Laboratory data

[experimental] Au (film, epitaxial film, 293 K): electron mean free path = 42 nm